Measured properties

- GaAs (film, direct, epitaxial single crystal on (100) GaAs, n = 1e17 to 1e18 cm-3, electroreflectance, 300 K): band gap (measured) 1.4 eV
- PbTe: band gap (measured) 0.3 eV